Experimental results

## Pt0.747Ir0.253 (annealed, composition converted from wt%, 273.15 K)
Measured results
Vickers hardness: 252 kgf/mm²

## Ag3SbS3 (pyrargyrite, mean of natural mineral samples)
Measured results
Vickers hardness: 100 kgf/mm²

## Al2O3 (ceramic, medical grade, density 3.96 g/cm3, grain size 3.2 um)
Measured results
Vickers hardness: 1900 kgf/mm²

## TiC (Fm-3m, NaCl type, approximate value)
Measured results
Vickers hardness: 3000 kgf/mm²

## NiS (millerite, natural mineral, mean of reported values)
Measured results
Vickers hardness: 281 kgf/mm²

## TaSi2
Measured results
Vickers hardness: 908 kgf/mm²

## SiO2 (amorphous, glassy inclusion in steel)
Measured results
Vickers hardness: 700 kgf/mm²

## Zr0.43Al0.57O1.715 (amorphous, approximate, powder compact hot pressed at 600 C and 750 MPa, held 30 min)
Measured results
Vickers hardness: 200 kgf/mm²

## Mn3Cu0.5Ge0.5N (antiperovskite)
Measured results
Vickers hardness: 600 kgf/mm²

## Pt0.9602Mo0.0398 (polycrystal, solution treated and water quenched)
Measured results
Vickers hardness: 130 kgf/mm²

## Mo0.797Re0.203 (186 K)
Measured results
Vickers hardness: 326 kgf/mm²

## Pt0.964Ag0.036 (2 wt% solute, solution-treated and water-quenched)
Measured results
Vickers hardness: 97 kgf/mm²

## TaC (Fm-3m, B1, 50 g load label VHN50)
Measured results
Vickers hardness: 2400 kgf/mm²

## Mo0.176W0.824 (186 K)
Measured results
Vickers hardness: 473 kgf/mm²

## Bi12SiO20 ((100) face)
Measured results
Vickers hardness: 473 kgf/mm²

## Ag (film, as electrodeposited, cyanide bath at 40 C, 5 g/l free KCN)
Measured results
Vickers hardness: 50 kgf/mm²